- Mn1.95Cr0.05Sb (tetragonal, K1, 200 K): magnetic anisotropy constant (measured) 0 MJ/m³
- Fe0.513Co0.097Ni0.390 (K1; composition converted from mass %, 671 K): magnetic anisotropy constant (measured) 0.0007 MJ/m³
- Cu2MnAl (300 K): magnetic anisotropy constant (measured) -0.00047 MJ/m³
- MnFe2O4 (spinel, depends on degree of inversion): magnetic anisotropy constant (measured) -0.004 MJ/m³